In the laboratory, VOSO4(H2O)6 (at 589 nm, stanleyite, least principal value) shows a refractive index of 1.505. According to lab measurements, ZnO (at 1600 nm, along c, 298 K) has a refractive index of 1.9402.